Experiments find that H2O (P63/mmc, ice Ih, 273 K) has a density of 0.92 g/cm³.
Experiment gives Cu1.60S (geerite) a density of 5.61 g/cm³.
Experiments find that BeMg3Al8O16 (taaffeite, specific gravity) has a density of 3.61 g/cm³.
Experiments find that SiC (ceramic, sintered, mixed 4H/6H, powder with 1.69 wt% O) has a density of 3.2 g/cm³.
Experiments find that CaSiO3 (pseudowollastonite) has a density of 2.9 g/cm³.
Experiments find that NdTe (cubic, theoretical density) has a density of 7.4 g/cm³.
Experiment gives Fe2O3 (288 K) a density of 5.19 g/cm³.
Experiment gives MnDy4S7 (C2/m, monoclinic, Y5S7 type) a density of 5.79 g/cm³.
Experiment gives MgNb14O35F2 (C2/m, directly measured density) a density of 4.41 g/cm³.
Experiments find that BaPt(CN)4(H2O)4 (C2/c) has a density of 3.09 g/cm³.
Experiments find that B4C (ceramic, bulk density of dense ceramic) has a density of 2.52 g/cm³.
Experiment gives KCl (sylvite, 298 K) a density of 1.95 g/cm³.
Experiments find that Li0.494Al0.506 (Fd-3m, B32 (NaTl type)) has a density of 1.715 g/cm³.
Experiments find that CdP2 (Pna21, α, directly measured density) has a density of 4.19 g/cm³.
Experiments find that LiNO3 (298 K) has a density of 2.38 g/cm³.
Experiment gives Pd7Se4 (annealed at 405 C) a density of 9.39 g/cm³.
Experiments find that AlN (P63mc, wurtzite, theoretical (X-ray) density) has a density of 3.26 g/cm³.
Experiments find that Ag3I(NO3)2 (P212121) has a density of 5.16 g/cm³.
Experiment gives KAl3Si3O10(OH)2 (muscovite) a density of 2.831 g/cm³.
Experiments find that Pu has a density of 19.78 g/cm³.
Experiments find that Mn5H2(PO4)4(H2O)4 (hureaulite, natural, some Fe for Mn) has a density of 3.19 g/cm³.
Experiments find that Tl4SnSe3 (directly measured) has a density of 8.25 g/cm³.
Experiment gives Er6CoGe2S14 (hexagonal, calculated from lattice parameters) a density of 5.888 g/cm³.
Experiments find that OsP2 (orthorhombic) has a density of 9.47 g/cm³.
Experiment gives Cd3N2 (anti-Mn2O3 type) a density of 7.67 g/cm³.
Experiments find that CaCO3 (calcite, approximate, 298 K) has a density of 2.7 g/cm³.
Experiments find that Li2SO4(H2O) (monoclinic, 298 K) has a density of 2.06 g/cm³.
Experiments find that Np (P4/nmm, β, 586 K) has a density of 19.38 g/cm³.
Experiments find that NiSi2 (Fm-3m, cubic) has a density of 4.803 g/cm³.
Experiments find that FeZn7 (δ1) has a density of 7.25 g/cm³.
Experiments find that Cu2CoGeSe4 (tetragonal, experimental density) has a density of 5.55 g/cm³.
Experiment gives NaBrO3 (given as specific gravity) a density of 3.339 g/cm³.